Laboratory data

## KAlSi3O8 (at 589 nm, microcline, middle principal value)
Experimental results
refractive index: 1.5

## GaAs (at 1000 nm)
Experimental results
refractive index: 3.5

## C (amorphous, film, at 633 nm, diamond-like carbon, pulsed-laser deposited, mixed sp2/sp3)
Experimental results
refractive index: 2.2

## ZnS (at 10000 nm, Irtran-2)
Experimental results
refractive index: 2.2

## Ca(B(OH)4)2(H2O)2 (P2/c, at 589 nm, hexahydroborite, greatest principal value)
Experimental results
refractive index: 1.5

## InPS4 (at 546 nm, along c)
Experimental results
refractive index: 2.5

## ZnFe2(PO4)2(OH)2 (at 589 nm, least principal value)
Experimental results
refractive index: 1.8

## AgGaS2 (I-42d, at 675 nm, in the basal plane)
Experimental results
refractive index: 2.5

## Mo (at 632.8 nm)
Experimental results
refractive index: 3.7

## Al2O3 (at 587.6 nm, ruby, Cr-doped (ruby), along c, 295 K)
Experimental results
refractive index: 1.8

## (NH4)2SO4 (at 589 nm, mascagnite, greatest principal value, 298 K)
Experimental results
refractive index: 1.5

## (NH4)2Ca(HPO4)2(H2O) (at 589 nm, mundrabillaite, biaxial crystal)
Experimental results
refractive index: 1.5

## Na2CO3 (at 589 nm, monoclinic, greatest principal value)
Experimental results
refractive index: 1.5

## Pb3(CO3)2(OH)2 (powder, pigment average)
Experimental results
refractive index: 2

## H2O (at 589.3 nm, ice, relative to vacuum, in the basal plane, 270 K)
Experimental results
refractive index: 1.3

## FeCO3 (R-3c, at 589 nm, siderite, in the basal plane)
Experimental results
refractive index: 1.9